Mo6Se8 is a metal, with no forbidden gap.

The forbidden gap of RhMo is 0 eV, as it is metallic.

AgMo6Se8 has a forbidden gap of 0 eV. It is a metal.

Trimolybdenum phosphide is a metallic conductor, and has no forbidden gap.